Measured properties

Measurements on AlN (ceramic, at 92.9 GHz, 298 K) yield a static permittivity of 8.3. Measurements on PbZr0.53Ti0.47O3 (ceramic, doped with 1 mol% Nb2O5) yield a static permittivity of 800. Measurements on ZrSiO4 (zircon, along c) yield a static permittivity of 11. Measurements on AlN (hexagonal) yield a static permittivity of 9.1. By experiment, one obtains for KBr (Fm-3m, NaCl structure, 350 K) a static permittivity of 5. By experiment, one obtains for Mg0.95Zn0.05TiO3 (ceramic, sintered at 1300 C) a static permittivity of 17. By experiment, one obtains for LiTaO3 (3m, 50 kHz, near-stoichiometric Li/Ta=0.992, along c) a static permittivity of 46. By experiment, one obtains for PbZr0.53Ti0.47O3 (film, perovskite, 0.67 um sol-gel film, 10 mol% excess PbO, annealed at 670 C, 298 K) a static permittivity of 1150. By experiment, one obtains for LaAlO3 (along a, 298 K) a static permittivity of 24. Measurements on MnWO4 (component 11, at 5 to 500 kHz, 298 K) yield a static permittivity of 19. Measurements on LiNbO3 (R3c, clamped, congruent composition, in the basal plane, 298 K) yield a static permittivity of 44. Measurements on PbO (tetragonal, 298 K) yield a static permittivity of 26. Measurements on K0.95Li0.05Ta0.56Nb0.44O3 (unpoled, heating run, loss tangent 0.080, 298 K) yield a static permittivity of 6390. Measurements on BaTiO3 (ceramic, 0.1 wt% Ho additive, at 1 kHz, 300 K) yield a static permittivity of 807. By experiment, one obtains for K0.475Bi0.475Sr0.015La0.035Ti0.95Mn0.05O3 (298 K) a static permittivity of 235. Measurements on BN (ceramic, hot-pressed, microwave radome material) yield a static permittivity of 4.9.